Measured properties

| compound | heat of adsorption [eV], measured |
|---|---|
| Mo (polycrystal, desorption activation energy from mean surface lifetime, for Na, 985 to 1150 K) | 2.6 |
| W ((111) face, single adatom binding energy, derived from desorption field relative to W adatom, for Ta) | 7 |